{"formula": "GeTe (along perpendicular to [111])", "source": "experimental", "linear thermal expansion coefficient [10⁻⁶/K]": 19}
{"formula": "Al2O3 (R-3c, sapphire, along 60 deg from c, 293 to 323 K)", "source": "experimental", "linear thermal expansion coefficient [10⁻⁶/K]": 5.8}
{"formula": "Al2O3 (fiber FP, parallel to fiber axis)", "source": "experimental", "linear thermal expansion coefficient [10⁻⁶/K]": 8.3}
{"formula": "Au (polycrystal, pure, annealed)", "source": "experimental", "linear thermal expansion coefficient [10⁻⁶/K]": 14}